The band gap of NbBe2 is 0 eV, as it is metallic.

ZrBe13 has a band gap of 0 eV. It is a metal.

BeTe has a 2.8 eV band gap.

LaBe13 is a metallic conductor, and has no band gap.